Laboratory data

Al4C3 (298 K) by measurement -> standard entropy 21.26 cal/(mol K)
CaSO4 (soluble β, 298 K) by measurement -> standard entropy 25.9 cal/(mol K)
Zn2SiO4 (willemite, 298 K) by measurement -> standard entropy 31.4 cal/(mol K)
K (298.16 K) by measurement -> standard entropy 15.262 cal/(mol K)
Zn(CN)2 (298 K) by measurement -> standard entropy 22.9 cal/(mol K)
HfB2 (298 K) by measurement -> standard entropy 10.2 cal/(mol K)
ZrO2 (298 K) by measurement -> standard entropy 12.03 cal/(mol K)
Mg2SiO4 (298 K) by measurement -> standard entropy 22.7 cal/(mol K)
In2O3 (298 K) by measurement -> standard entropy 25.8 cal/(mol K)
CaAl2Si2O8 (anorthite, 298 K) by measurement -> standard entropy 48.4 cal/(mol K)
Na2CO3 (β, 298 K) by measurement -> standard entropy 32.5 cal/(mol K)
SrSO4 (298 K) by measurement -> standard entropy 28.2 cal/(mol K)
NiO (298.15 K) by measurement -> standard entropy 9.08 cal/(mol K)
Na2SO4 (β, 298 K) by measurement -> standard entropy 35.73 cal/(mol K)
PbS (Fm-3m, galena, 298.15 K) by measurement -> standard entropy 21.84 cal/(mol K)
S (monoclinic) by measurement -> standard entropy 7.74 cal/(mol K)
Sr (298 K) by measurement -> standard entropy 13.3 cal/(mol K)
Bi (rhombohedral) by measurement -> standard entropy 13.56 cal/(mol K)
MgO (Fm-3m, periclase, 298 K) by measurement -> standard entropy 6.44 cal/(mol K)
Sr (fcc) by measurement -> standard entropy 12.5 cal/(mol K)
HfC0.968 (S(298.15 K) - S(0 K), 298.15 K) by measurement -> standard entropy 9.43 cal/(mol K)
Cr23C6 (298 K) by measurement -> standard entropy 145.8 cal/(mol K)
SiO2 (tridymite (low-temperature form)) by measurement -> standard entropy 10.5 cal/(mol K)
PtS2 (CdI2 type, 298 K) by measurement -> standard entropy 17.85 cal/(mol K)